Values from experiment

compound & method & static permittivity \\
\hline
SiO2 (epsilon11, at 94 GHz, in the basal plane, 298 K) & experiment & 4.42 \\